Laboratory data

formula, source, melting point [K]
SF4, measured, 148
"In2S3 (β, cubic)", measured, 1363
B3N3H3Cl3, measured, 357
S2F2 (FSSF isomer), measured, 140